Values from experiment

## Pt0.68Fe0.32 (calorimetric)
Experimental results
Debye temperature: 243 K

## Mn2SiO4 (olivine, Hill average of single-crystal constants, elastic, 298 K)
Experimental results
Debye temperature: 535.2 K

## MgO (chosen to fit specific heat at 100-300 K, calorimetric, 100 to 300 K)
Experimental results
Debye temperature: 800 K

## Al (effective value at T, electronic specific heat not subtracted, calorimetric, 24 K)
Experimental results
Debye temperature: 411 K

## Sn (α, gray, 0 K)
Experimental results
Debye temperature: 236 K

## CsIn(SO4)2(H2O)12 (counted per ion, not per atom, elastic)
Experimental results
Debye temperature: 127 K

## Be (low-temperature limit, calorimetric, 0 K)
Experimental results
Debye temperature: 1390 K

## Pd (Fm-3m, fcc, calorimetric, 298 K)
Experimental results
Debye temperature: 275 K

## AgCl (cubic)
Experimental results
Debye temperature: 162 K

## Ir
Experimental results
Debye temperature: 425 K

## N2 (solid, from measurements near half the Debye temperature)
Experimental results
Debye temperature: 70 K

## Ba8Ge43 (from thermal expansion; three framework vacancies per cell)
Experimental results
Debye temperature: 299 K

## CuInSe2 (I-42d, chalcopyrite)
Experimental results
Debye temperature: 202 K

## C (Fd-3m, diamond, best fit of Debye curve to heat capacity over the range, calorimetric, 30 to 1169 K)
Experimental results
Debye temperature: 1860 K

## Fe (effective value at T near half the Debye temperature, calorimetric)
Experimental results
Debye temperature: 460 K

## Hf0.9Y0.2O2.1 (Fm-3m, fluorite, Hill average of measured single-crystal constants, elastic, 298 K)
Experimental results
Debye temperature: 437 K

## CaF2 (Fm-3m, fluorspar, best fit of Debye curve to heat capacity over the range, calorimetric, 17 to 328 K)
Experimental results
Debye temperature: 474 K

## Tl (fit to heat capacity over a wide temperature range, pre-1926 data, calorimetric)
Experimental results
Debye temperature: 96 K

## Na (low-temperature limit, T to 0 K, calorimetric)
Experimental results
Debye temperature: 157 K

## Al (from low-temperature heat capacity, calorimetric)
Experimental results
Debye temperature: 427.7 K

## RbCl (low-temperature limit, near 0 K, calorimetric)
Experimental results
Debye temperature: 165 K

## Pt (high-temperature value, T > theta/5, calorimetric)
Experimental results
Debye temperature: 225 K

## InSb (F-43m, zinc blende, elastic)
Experimental results
Debye temperature: 207 K

## Ni (Fm-3m, fcc)
Experimental results
Debye temperature: 417 K